formula	unit cell (measured)
Cs7K5Al12Si12O48 (Pm-3m, zeolite A, dehydrated)	a = 12.266 Å
ZnTe (P63mc, wurtzite, 298 K)	a = 4.31 Å, c = 7.09 Å
Ni0.4Mg0.6Fe2O4 (Fd-3m, ceramic, spinel, slowly cooled (annealed))	a = 8.362 Å
Mo0.77N0.23 (film, γ-Mo2N cubic, sputtered on (100) MgO)	a = 4.168 Å
Cd8Al2O11(H2O)11 (hexagonal)	a = 3.31 Å, c = 22.85 Å
CuPb4(SO4)O2(OH)4(H2O) (elyite, smaller cell, b and c halved)	a = 14.288 Å, b = 5.768 Å, c = 7.309 Å
Fe2O3 (γ, tetragonal)	a = 8.338 Å, c = 25.01 Å
Ca10CO3(PO4)6(H2O) (P63/m, H5_7 type)	a = 9.42 Å, c = 6.89 Å
TiC (face-centered cubic)	a = 4.328 Å
Cu2ZnSnS4 (I-4, kesterite, 300 K)	a = 5.43 Å, c = 10.845 Å
MgB4O5(OH)4(H2O)7 (hungchaoite)	a = 8.807 Å, b = 10.657 Å, c = 7.897 Å
Mg10Si3O14(OH)4 (superhydrous phase B, 300 K)	c = 8.722 Å
KClO4 (oP24)	a = 8.82 Å
FeCO3 (R-3c, calcite type)	a = 4.691 Å, c = 15.379 Å
Yb5Si3 (P63/mcm, Mn5Si3 type)	a = 8.265 Å
Mg2Ga5 (Mg2Ga5 type, tI28)	a = 8.627 Å, c = 7.111 Å